Laboratory data

compound, source, band gap [eV]
"GeSe (Pnma, orthorhombic)", measured, 1.16
CdSe (hexagonal), measured, 1.74
Fe2TiO4, measured, 2.2
"Xe (solid, solid, at zero pressure)", measured, 9.3
"GaSb (cubic, 300 K)", measured, 0.7
K4Nb6O17 (layered structure), measured, 3.4
"Si (undoped, 298 K)", measured, 1.12
"SiC (P63mc, 6H, indirect, cryogenic temperature)", measured, 3.02
ReSi1.75, measured, 0.12
"Sc2O3 (Ia-3, cubic)", measured, 6.0
"InSb (zincblende, 0 K)", measured, 0.23
"CdSnAs1.8P0.2 (direct, 300 K)", measured, 0.42